AgAlSnSe4 has a band gap of approximately 1.85 eV.

Al is metallic, so its band gap is 0 eV.